## LiCl(H2O)2 (298 K)
Measured results
formation enthalpy: -242.03 kcal/mol